Experimental results

Measurements on Er(OH)3 (298.15 K) yield a formation enthalpy of -1422.6 kJ/mol. By experiment, one obtains for SrSO4 (celestine, 298 K) a formation enthalpy of -1444 kJ/mol. By experiment, one obtains for RbH (Fm-3m, B1, 298.15 K) a formation enthalpy of -54.3 kJ/mol. By experiment, one obtains for MnTe (P63/mmc, NiAs type) a formation enthalpy of -111.3 kJ/mol. Measurements on ZnS (298 K) yield a formation enthalpy of -206 kJ/mol. Measurements on CdI2 (hexagonal, 298 K) yield a formation enthalpy of -203.3 kJ/mol. Measurements on UTe3O9 (298.15 K) yield a formation enthalpy of -2275.8 kJ/mol. By experiment, one obtains for Cu8GeS6 (298 K) a formation enthalpy of -429 kJ/mol. By experiment, one obtains for K2CO3(H2O)1.5 a formation enthalpy of -1609 kJ/mol. By experiment, one obtains for MgH2 (extrapolated from high temperature, 298 K) a formation enthalpy of -74.43 kJ/mol. By experiment, one obtains for NbCl4 (298 K) a formation enthalpy of -695 kJ/mol. By experiment, one obtains for Al2O3 (γ, 298 K) a formation enthalpy of -1610 kJ/mol. By experiment, one obtains for Ag7Tl3S5 (298 K) a formation enthalpy of -315 kJ/mol. Measurements on BaBr2 (298 K) yield a formation enthalpy of -758 kJ/mol. By experiment, one obtains for GeO (brown form, 298.15 K) a formation enthalpy of -261.9 kJ/mol. Measurements on Nd2(SeO3)3 (298.15 K) yield a formation enthalpy of -2848.2 kJ/mol. By experiment, one obtains for Co0.756Al0.244(OH)2(CO3)0.122(H2O)0.805 (hydrotalcite, 298 K) a formation enthalpy of -991.79 kJ/mol. Measurements on TaC0.90 (γ, 298 K) yield a formation enthalpy of -132.8 kJ/mol. Measurements on CuO (C2/c, tenorite, 298.15 K) yield a formation enthalpy of -156.1 kJ/mol. By experiment, one obtains for V2O a formation enthalpy of -456 kJ/mol. By experiment, one obtains for WO2 (298 K) a formation enthalpy of -590 kJ/mol. By experiment, one obtains for HfPt3 (298 K) a formation enthalpy of -513 kJ/mol. By experiment, one obtains for Sb4O6 (298 K) a formation enthalpy of -1418.1 kJ/mol. Measurements on PuCl3 (298 K) yield a formation enthalpy of -949.4 kJ/mol.